| formula | unit cell, lab-measured |
|---|---|
| Al15Fe6Si5 (τ5, hexagonal) | a = 12.3 Å, c = 26.2 Å |
| V40Fe6Ti29Cr25 (Im-3m, bcc) | a = 3.036 Å |
| Ga4Pu (Al4U type) | a = 4.38 Å, b = 6.29 Å, c = 13.676 Å |
| Nd3Ni29Si4B10 (P4/nmm, 298 K) | a = 11.233 Å |